Laboratory data

## MnSn2 (tetragonal, 298 K)
Experimental results
formation enthalpy: -27 kJ/mol

## S (monoclinic, relative to rhombic S, 298 K)
Experimental results
formation enthalpy: 0.3 kJ/mol

## KMg3AlSi3O10F2 (fluorphlogopite, 298 K)
Experimental results
formation enthalpy: -6420 kJ/mol

## HgS (F-43m, metacinnabar, 298 K)
Experimental results
formation enthalpy: -54 kJ/mol

## P4O10
Experimental results
formation enthalpy: -2980 kJ/mol

## Na2O2 (298 K)
Experimental results
formation enthalpy: -505 kJ/mol

## Ag2CO3 (298 K)
Experimental results
formation enthalpy: -506 kJ/mol

## SrO (298 K)
Experimental results
formation enthalpy: -590 kJ/mol

## MoS2
Experimental results
formation enthalpy: -276 kJ/mol

## MgI2 (298 K)
Experimental results
formation enthalpy: -364 kJ/mol

## ZrH2
Experimental results
formation enthalpy: -167 kJ/mol

## KH2PO4 (298 K)
Experimental results
formation enthalpy: -1570 kJ/mol

## Ti3O5
Experimental results
formation enthalpy: -2460 kJ/mol

## UO2Cl (298.15 K)
Experimental results
formation enthalpy: -1170 kJ/mol

## Na2B4O7 (amorphous, glass form)
Experimental results
formation enthalpy: -3260 kJ/mol

## Na2W4O13 (298 K)
Experimental results
formation enthalpy: -4160 kJ/mol